Values from experiment

composition & method & unit cell \\
\hline
Lu3Fe2Ge3 (Hf3Ni2Si3 type) & experiment & a = 4.127 Å, b = 10.471 Å, c = 13.611 Å \\
Br2 (A14, 123 K) & experiment & a = 4.48 Å, b = 6.6 Å, c = 8.72 Å \\